Measured properties

formula & method & linear thermal expansion coefficient [10⁻⁶/K] \\
\hline
BeCr2O4 (298 to 1273 K) & experiment & 7.48 \\